{"formula": "Cs2Cr(SO4)2(H2O)6 (for Cr, 90 K)", "source": "lab-measured", "effective paramagnetic moment [μB]": 4.9}